Measured properties

formula, source, refractive index
"GaN (P63mc, wurtzite, long-wavelength limit, extrapolated to 0 eV, in the basal plane, 300 K)", experimental, 2.29
"ZnS (polycrystal, at 12000 nm, Irtran 2, 293 K)", experimental, 2.1688
"LaF3 (at 435.83 nm, hexagonal, along c)", experimental, 1.6095
"Ca2B6O11(H2O)5 (at 656 nm, colemanite, middle principal value)", experimental, 1.5892
"Al4Ta3O13(OH) (at 589 nm, simpsonite)", experimental, 2.04
"CsI (film, at 28000 nm)", experimental, 1.71
Bi4Ge3O12 (at 632.8 nm), experimental, 2.1
"C (at 600 nm, diamond)", experimental, 2.41
"PbMoO4 (at 670.8 nm, wulfenite, along c, 298 K)", experimental, 2.304
"CdS (at 589 nm, in the basal plane)", experimental, 2.501
"LiAlSi2O6 (at 589 nm, β-spodumene, tetragonal, along c)", experimental, 1.523
"SiO2 (amorphous, at 589 nm, flame-fused quartz (type II))", experimental, 1.458
"Na9(SO4)4(IO3) (at 589 nm, hectorfloresite, greatest principal value)", experimental, 1.523
"CsCl (at 10000 nm, cubic, 298 K)", experimental, 1.606
"NaH2PO4(H2O) (orthorhombic, single listed value)", experimental, 1.4852
"Ca2Al2.43Fe0.57Si3O12(OH) (at 589 nm, epidote, middle principal value)", experimental, 1.7413
CaSO4 (monoclinic), experimental, 1.5
"Al2(SO4)(OH)4(H2O)7 (at 589 nm, aluminite, least principal value, 298 K)", experimental, 1.459
"K2SO4 (at 656 nm, orthorhombic, middle principal value)", experimental, 1.4928
"Nd0.05Gd0.95Al3(BO3)4 (at 589.3 nm, along c, 376 K)", experimental, 1.702
"SiO2 (at 718.9 nm, quartz, absolute index (relative to vacuum), in the basal plane, 296 K)", experimental, 1.5405
Na2C2O6 (middle principal value), experimental, 1.458
"Mg3Si4O10(OH)2 (C2/c, at 589 nm, talc, greatest principal value)", experimental, 1.589
"MgF2 (at 213.86 nm, along c, 292.65 K)", experimental, 1.429
"Na2Mn8(Si11AlO29)(OH)7(H2O)11 (at 589 nm, eggletonite, greatest principal value)", experimental, 1.606
"CaSO4 (at 589 nm, uniaxial form, along c)", experimental, 1.548
"PbSO4 (Pnma, at 686.7 nm, anglesite, least principal value, 293 K)", experimental, 1.8682
GaAs (at 495.9 nm), experimental, 4.333
"Zn3(PO4)2(H2O)4 (P-1, at 589 nm, parahopeite, greatest principal value)", experimental, 1.637
"FeOOH (Pnma, at 671 nm, α, goethite, middle principal value)", experimental, 2.35
"Ca4Al2Fe2O10 (at 589 nm, celite, middle principal value)", experimental, 2.05
"Ca2Mg5Si8O22(OH)2 (at 589 nm, tremolite, monoclinic, middle principal value)", experimental, 1.613